Reported measurements

ZnSe (approximate value, highest valence band, 298 K) was studied experimentally, and its hole mass equals 0.6 m_e. Mg2Ge (Fm-3m, antifluorite) was studied experimentally, and its hole mass equals 0.31 m_e. As measured, Si (density-of-states, light holes) is found to have a hole mass of 0.16 m_e. GaAs was studied experimentally, and its hole mass equals 0.56 m_e.